{"formula": "Zn2In2O5 (amorphous, film, rough estimate, conducting sputtered film, 298 K)", "source": "measured", "optical gap [eV]": 2.9}